Experimental results

- Lu3C (Fm-3m, Fe4N type): unit cell (measured) a = 4.965 Å
- In0.33La3GeS7 (hexagonal): unit cell (measured) a = 10.361 Å, c = 5.837 Å